- Al: heat of fusion (experimental) 10.75 kJ/mol
- P4S10 (P-1): heat of fusion (experimental) 41.1 kJ/mol
- FeO (wustite, nominal composition): heat of fusion (experimental) 31.3 kJ/mol
- TlNO3 (cubic): heat of fusion (experimental) 9.58 kJ/mol
- V (cubic): heat of fusion (experimental) 20.93 kJ/mol
- Ag: heat of fusion (experimental) 11.4 kJ/mol
- NaCl: heat of fusion (experimental) 28.87 kJ/mol
- CaAl2Si2O8 (anorthite): heat of fusion (experimental) 121.34 kJ/mol
- ICl: heat of fusion (experimental) 11.1 kJ/mol
- CaF2 (fluorite): heat of fusion (experimental) 29.8 kJ/mol
- ScF3: heat of fusion (experimental) 62.63 kJ/mol
- Ag: heat of fusion (experimental) 11.94 kJ/mol
- SiS2: heat of fusion (experimental) 20.9 kJ/mol
- MgSiO3 (enstatite, metastable congruent melting): heat of fusion (experimental) 73.2 kJ/mol
- NaF (cubic): heat of fusion (experimental) 33.5 kJ/mol
- NaAlSi3O8 (albite, 1391 K): heat of fusion (experimental) 64.3 kJ/mol